Measured properties

By experiment, one obtains for CaZn2(PO4)2(H2O)2 (scholzite, calculated from X-ray cell) a density of 3.11 g/cm³.
Measurements on Ba2Cr4GeSe10 (triclinic, X-ray density) yield a density of 5.456 g/cm³.
Measurements on (NPBr2)3 (Pnma) yield a density of 3.182 g/cm³.
By experiment, one obtains for Fe2SiO4 (γ, 298 K) a density of 4.848 g/cm³.
Measurements on Be2C (fibre, given as relative density) yield a density of 2.44 g/cm³.
By experiment, one obtains for FeSO4(OH)(H2O)2 (Pnma, parabutlerite) a density of 2.538 g/cm³.
By experiment, one obtains for GaAs (298 K) a density of 5.318 g/cm³.
Measurements on PdTe2 (P-3m1, Cd(OH)2 (C6) type) yield a density of 8.3 g/cm³.